For U₆Ni, the gap is zero.

For uranium diantimonide, the gap is zero.

UPd₂Sn is a metal, with no gap.

UFe₄P₁₂ has a gap of approximately 0.05 eV.

UPt₄Ge₁₂ is a metal, with no gap.

Uranium trioxide (UO₃) (Eg = 2.3 eV) is a semiconductor.